By experiment, one obtains for Al3FeSi (γ(AlFeSi), monoclinic) a unit cell of a = 17.8 Å, b = 10.25 Å, c = 8.9 Å.
By experiment, one obtains for Th2Ge a unit cell of a = 7.412 Å, c = 6.08 Å.
By experiment, one obtains for YbMnO3 (P63cm, powder, hexagonal) a unit cell of a = 6.042 Å, c = 11.328 Å.
By experiment, one obtains for Cs2Ce(SO4)3(H2O) (monoclinic) a unit cell of a = 9.68 Å, b = 16.9 Å, c = 8.42 Å.
Measurements on Sr1.2872NiO3 (modulated BaNiO3-related, modulated structure with two c-axis subcell repeats) yield a unit cell of a = 9.518 Å.
By experiment, one obtains for CaC2O4(H2O)2 (I4/m, powder, weddellite) a unit cell of a = 12.341 Å, c = 7.356 Å.
By experiment, one obtains for Na5Ti2(Si2O7)(PO4)O2 (lomonosovite) a unit cell of a = 5.4 Å, b = 7.03 Å, c = 14.3 Å.
Measurements on Tl0.75Pb0.25Sr2Y0.25Ca0.75Cu2O7 yield a unit cell of a = 3.807 Å, c = 12.124 Å.